- SnSO4 (orthorhombic, 298 K): density (experimental) 4.2 g/cm³
- YSi2 (α): density (experimental) 4.5 g/cm³
- SnO2 (P42/mnm, cassiterite, specific gravity): density (experimental) 7 g/cm³
- LiF (1023 K): density (experimental) 2.4 g/cm³